| composition | density [g/cm³], lab-measured |
|---|---|
| Y2S3 (monoclinic, theoretical density) | 3.87 |
| Cd2P2Se6 (rhombohedral, experimental density) | 5.03 |
| Rb6C60 (powder, bcc) | 2.66 |
| Fe7S8 (pyrrhotite, hexagonal) | 4.62 |
| Cu2ZnGeSe4 (tetragonal, experimental) | 5.5 |
| InNdTe3 (hexagonal) | 7.12 |
| Li2O2 (hexagonal, 298 K) | 2.31 |
| LiMnPO4 (Pnma, lithiophilite, olivine type, calculated from X-ray cell) | 3.44 |